| Material | Gap (eV) |
|---|---|
| Au₅Al₂ | 0 |
| Cu₄Al₃ | 0 |